Rh2MnSn (Fm-3m, L2_1) was studied experimentally, and its saturation moment per atom equals 0.775 μB.